[experimental] C (film, graphene, C 1s, sp2 C-C component, defective multilayer graphene on Si(100), for C): core-level binding energy = 284.2 eV
[experimental] AlF3(H2O)3 (F 1s, for F): core-level binding energy = 686.5 eV
[experimental] Th (5s1/2, for Th): core-level binding energy = 290 eV
[experimental] Ba0.9Ce0.1Mn0.7Cu0.3O3 (Cu 2p3/2, deconvoluted Cu(II) strong-interaction component, nominal composition, for Cu): core-level binding energy = 933.1 eV
[experimental] Ir (5s1/2, for Ir): core-level binding energy = 96 eV
[experimental] K2SnF6 (Sn 3d5/2, referenced to internal oxide standard at 232.5 eV, for Sn): core-level binding energy = 488.3 eV
[experimental] TiN1.1 (film, 2p3/2, for Ti): core-level binding energy = 455.4 eV
[experimental] KAl2(AlSi3O10)(OH)2 (muscovite, 2p, vacuum cleaved, C 1s at 284.8 eV, for Al): core-level binding energy = 74.5 eV
[experimental] TiO2 (I41/amd, film, anatase, 2p3/2, as deposited, for Ti): core-level binding energy = 458.2 eV
[experimental] (NH4)3Al(OH)6Mo6O18 (1s, relative to C 1s = 285.0 eV, anhydrous sample, for O): core-level binding energy = 530.8 eV
[experimental] SiO2 (amorphous, film, Si 2p, APCVD film, N2 plasma treated surface (about 3 at.% N), for Si): core-level binding energy = 103.9 eV
[experimental] Ta2O5 (O 1s, oxide component, clean surface, referenced to C 1s at 285.0 eV, for O, 298 K): core-level binding energy = 530.6 eV